Reported measurements

Cu(UO2)2(AsO4)2(H2O)8 (P4/nmm, at 589 nm, metazeunerite, natural, Tintic; water content may vary, in the basal plane) by measurement -> refractive index 1.647
CaAl2Si2O8 (at 589 nm, uniaxial positive form, in the basal plane) by measurement -> refractive index 1.585
ZnS (polycrystal, at 12000 nm, Cleartran grade, 293 K) by measurement -> refractive index 2.171
Pb5(VO4)3Cl (at 589 nm, vanadinite, least principal value) by measurement -> refractive index 2.299
VO2 (P42/mnm, film, at 1500 nm, rutile, metallic phase, CVD at 550 °C, 0.6 L/min O2, 338 K) by measurement -> refractive index 1.332
Cu (film, at 1030 nm) by measurement -> refractive index 0.43
CuSO4(H2O)5 (at 589 nm, triclinic, least principal value, 298 K) by measurement -> refractive index 1.514
K5Nd(SO4)4 (at 591 nm, greatest principal value) by measurement -> refractive index 1.586
CsBr (Pm-3m, at 656 nm, β, CsCl type) by measurement -> refractive index 1.6924
ZnTe (at 1000 nm, cubic) by measurement -> refractive index 2.789
GaAs (F-43m, at 870 nm, zincblende, near band-gap wavelength) by measurement -> refractive index 3.6
Mg3La2(NO3)12(H2O)24 (at 589 nm, along c) by measurement -> refractive index 1.515
BaTiO3 (at 546 nm, tetragonal, in the basal plane) by measurement -> refractive index 2.436
RbF (at 10000 nm, cubic) by measurement -> refractive index 1.346
SiO2 (quartz, at 3 GHz, along c, 295 K) by measurement -> refractive index 2.153
TiO2 (P42/mnm, at 1529.6 nm, rutile, along c) by measurement -> refractive index 2.71
RbIn(SO4)2(H2O)12 (at 431 nm, alum, relative to air, 276 to 286 K) by measurement -> refractive index 1.474
K0.005Na0.195Ca0.8Al1.8Si2.2O8 (at 589 nm, plagioclase, heat-treated, after heat treatment, middle principal value) by measurement -> refractive index 1.5716
Na3(SO4)(NO3)(H2O) (at 589 nm, darapskite, monoclinic, greatest principal value) by measurement -> refractive index 1.486
SiO (film, at 1000 nm) by measurement -> refractive index 1.9
Mg0.95Fe0.05SiO3 (at 589 nm, orthopyroxene, least principal value) by measurement -> refractive index 1.661
Te (at 10200 nm, in the basal plane, 298 K) by measurement -> refractive index 4.793
K2SO4 (at 589 nm, middle principal value) by measurement -> refractive index 1.4947
SrS2O6(H2O)4 (at 589 nm, trigonal, along c) by measurement -> refractive index 1.525